According to lab measurements, KCrF4 (α, upper of two successive transitions) has a Néel temperature of 4 K.
In the laboratory, UCu5 (F-43m, polycrystal, UNi5 type, annealed at 1210 K) shows a Néel temperature of 16 K.
According to lab measurements, Mn3GaN (antiperovskite, on cooling, from volume jump at the antiferromagnetic transition) has a Néel temperature of 290 K.
According to lab measurements, HoBa2Cu4O8 (powder, Ho ordering) has a Néel temperature of 0.1 K.
In the laboratory, EuGd2O4 shows a Néel temperature of 4.5 K.
In the laboratory, Ag3Co2SbO6 (delafossite type, zero field) shows a Néel temperature of 21.2 K.
In the laboratory, TbO2 shows a Néel temperature of 3 K.
According to lab measurements, Cs2IrCl6 (Fm-3m) has a Néel temperature of 0.5 K.